Laboratory data

formula	density (lab-measured) [g/cm³]
Mg (polycrystal, sintered and hot extruded, 0.08% porosity)	1.7
LaB6 (simple cubic, CsCl-type)	4.7
CaTa4O11 (calciotantite)	7.5
Ni0.792Fe0.208	8.6
RaI2 (Pnma, BaI2 type, orthorhombic)	5.8
Cu2CdGeS4 (orthorhombic)	4.6
BeS	2.4
VC (Fm-3m, NaCl type)	5.7
CaTiO3 (perovskite, specific gravity)	4.1
Cu6As (algodonite, natural mineral)	8.4
Co2Al5	4.3
AsS (realgar, printed as specific gravity)	3.5
SiO2 (quartz, rose quartz)	2.6
BaAl2(PO4)2(OH)2 (P-1, jagowerite)	4
LuB2 (hexagonal)	9.8
SiO2 (cristobalite, approximate, theoretical density)	2.3
SiO2 (amorphous, film, thermally grown, wet oxidation)	2.2
Ba3Cu2O4Cl2 (Pmma, X-ray density, 293 K)	5.4
Pt0.861Cu0.139	20
UAl2Cu (I4/mmm, TiAl3 type)	9.1
SiO2 (amorphous, film, CVD from TEOS at 700 C)	2.2
Fe2O3 (maghemite (γ), inverse spinel, theoretical (X-ray) density)	4.9
Ca(Gd0.5Ta0.5)O3 (perovskite-type)	6.5
PBr5	3.6
Ir (fcc, 293 K)	23
Zr0.97Y0.06O2.03 (ceramic, tetragonal, TZP, 3 mol% Y2O3, 0.2-0.4 um grains)	6
Al2Si2O5(OH)4 (dickite)	2.6
Ni	8.8
Os2Si3 (orthorhombic)	11
NiSi2	4.8
DyBe13	3.5
K16Zn9Si17O51	3